By experiment, one obtains for Mo (bcc, for W) an activation energy of diffusion of 112.9 kcal/mol.
Measurements on Cd (same parallel and perpendicular to c, for Hg, 428 to 573 K) yield an activation energy of diffusion of 18.78 kcal/mol.
Measurements on Ni (best fit to combined results, for Ni, 1143 to 1677 K) yield an activation energy of diffusion of 67.2 kcal/mol.
By experiment, one obtains for Sn (for Sn, 451 to 495 K) an activation energy of diffusion of 25.6 kcal/mol.
By experiment, one obtains for ZnCr2O4 (spinel, for Cr) an activation energy of diffusion of 81 kcal/mol.
By experiment, one obtains for W (dilute Fe in W, for Fe) an activation energy of diffusion of 142 kcal/mol.
By experiment, one obtains for Al (Fm-3m, fcc, dilute Cu alloy, for Cu) an activation energy of diffusion of 32.6 kcal/mol.
By experiment, one obtains for Se (polycrystal, for Fe, 313 to 373 K) an activation energy of diffusion of 8.9 kcal/mol.